Cs2Cu(SO4)2(H2O)6 (at 434 nm, least principal value) | measured | refractive index 1.5
BaF2 (at 3000 nm) | measured | refractive index 1.5
K0.95Li0.05Ta0.40Nb0.60O3 (at 633 nm, tetragonal perovskite, poled along [001], in the basal plane, 298 K) | measured | refractive index 2.3
CaNi(CN)4(H2O)5 (at 578 nm, orthorhombic, greatest principal value) | measured | refractive index 1.6
NiF2 (at 589 nm, tetragonal, in the basal plane) | measured | refractive index 1.5
BaAl12O19 (at 589 nm, hexagonal, in the basal plane) | measured | refractive index 1.7
SiO2 (at 630 nm, quartz, in the basal plane) | measured | refractive index 1.5
Na4P2O7(H2O)10 (C2/c, at 589 nm, middle principal value) | measured | refractive index 1.5
Y2O3 (film, at 250 nm) | measured | refractive index 1.9
Al2O3 (at 694.3 nm, ruby, Cr-doped) | measured | refractive index 1.8
CuSiF6(H2O)6 (at 656 nm, in the basal plane) | measured | refractive index 1.4
NH4Fe(SO4)2(H2O)12 (at 656 nm, alum, 280 to 293 K) | measured | refractive index 1.5
FeCO3 (R-3c, at 671 nm, siderite, natural crystal, about 1% MnO, in the basal plane) | measured | refractive index 1.9
Al6(BO3)5F3 (P63/m, at 589 nm, jeremejevite, along c) | measured | refractive index 1.6
ZrSiO4 (I41/amd, at 589 nm, zircon) | measured | refractive index 1.9
MgF2 (at 500 nm, along c, 298 K) | measured | refractive index 1.4